Experimental results

Experiment gives GaAs (for H) an activation energy of diffusion of 0.62 eV.

Experiment gives Ti (β, for N) an activation energy of diffusion of 1.4657 eV.

Experiment gives Si (for Al, 1353 to 1648 K) an activation energy of diffusion of 3.47 eV.

Experiments find that CoSi2 (bulk (lattice) diffusion, approximate, for B) has an activation energy of diffusion of 2.1 eV.

Experiment gives Si (amorphous, purely thermal diffusion, no ion irradiation, for Ag) an activation energy of diffusion of 1.55 eV.

Experiments find that Ni0.5Zr0.5 (amorphous, below glass transition, for Ni) has an activation energy of diffusion of 1.3 eV.

Experiments find that VH0.2 (for H, 418 to 523 K) has an activation energy of diffusion of 0.047 eV.

Experiments find that Si (intrinsic diffusivity, used in concentration-dependent diffusion relations, for B) has an activation energy of diffusion of 3.59 eV.

Experiment gives InP (indiffusion from Ga2S3 source, erfc profile assumed, for S) an activation energy of diffusion of 1.94 eV.

Experiments find that Zn (at 1 atm, for Zn, in the basal plane, 526 to 666 K) has an activation energy of diffusion of 1.1231 eV.

Experiments find that InAs (self-diffusion, for In) has an activation energy of diffusion of 4 eV.

Experiment gives SiC (P63mc, 6H, n-type, hydrogen-implanted damaged layer, above about 700 C, approximate, for H) an activation energy of diffusion of 3.5 eV.

Experiment gives PbS (interstitial Ni+, for Ni, 473 to 773 K) an activation energy of diffusion of 0.95401 eV.

Experiment gives UO2 (intrinsic regime, above 1650 K, for fission gas (Xe, Kr)) an activation energy of diffusion of 3.04 eV.

Experiments find that SiC (α, for C, along c, 2123 to 2423 K) has an activation energy of diffusion of 7.41 eV.

Experiments find that Si (intrinsic diffusion coefficient, for B) has an activation energy of diffusion of 3.59 eV.